Laboratory data

When SiO2 (amorphous, IR grade) is measured, the heat capacity is 45.3 J/(mol K).
When S is measured, the heat capacity is 23.2 J/(mol K).
When Ca6Si6O17(OH)2 (xonotlite, 298 K) is measured, the heat capacity is 628.64 J/(mol K).
When GeO2 (crII, 298.15 K) is measured, the heat capacity is 50.166 J/(mol K).
Researchers measured C (graphite, expanded graphite) and found that its heat capacity is 8.53 J/(mol K).
When Zr is measured, the heat capacity is 26.4 J/(mol K).
Researchers measured Sc (273 K) and found that its heat capacity is 25 J/(mol K).
Researchers measured Na2O2 (298 K) and found that its heat capacity is 89.3 J/(mol K).
Researchers measured Ag (average specific heat of solid) and found that its heat capacity is 25.9 J/(mol K).
Researchers measured AlCl3 (from polynomial fit to data, 298 K) and found that its heat capacity is 92.638 J/(mol K).
When Cu (electrolytic tough pitch, commercial purity) is measured, the heat capacity is 24 J/(mol K).
When In (298 K) is measured, the heat capacity is 27 J/(mol K).
When Cu (298 K) is measured, the heat capacity is 24.51 J/(mol K).
Researchers measured Gd (α, 298 K) and found that its heat capacity is 37 J/(mol K).
Researchers measured Sb2Te3 (298 K) and found that its heat capacity is 128.8 J/(mol K).
When PbCl2 (Pnma, C23, 298 K) is measured, the heat capacity is 77.8 J/(mol K).